Laboratory data

| compound | cohesive energy [kJ/mol], experimental |
|---|---|
| Ni (atomization enthalpy at 298 K, 298 K) | 430 |
| As | 302.5 |
| Xe (solid, approximate, sum of latent heats of melting and vaporisation) | 14.9 |
| Li (standard enthalpy of atomisation at 298.15 K, 298 K) | 159.4 |
| V | 515 |
| B (enthalpy of formation of monatomic gas at 298 K, 298 K) | 561 |
| Rb (standard enthalpy of atomisation, not 0 K energy) | 82 |
| AlAs (F-43m, zincblende, heat of atomization at 298 K, from thermochemical data, 298 K) | 774 |
| Re (atomization enthalpy at 25 C, 298 K) | 774 |
| Sc (enthalpy of atomization from standard state, 298 K) | 378 |
| Ru (enthalpy of atomization at room temperature, 298 K) | 652 |
| Rb (enthalpy of atomization) | 85.8 |
| Bi2S3 (standard enthalpy of atomisation, 298 K) | 1393.7 |
| Ga (enthalpy of formation of monatomic gas) | 286.2 |
| Se (atomisation enthalpy at 298 K, from standard state, 298 K) | 227.2 |
| Li (heat of atomization at 25 C, 298 K) | 161 |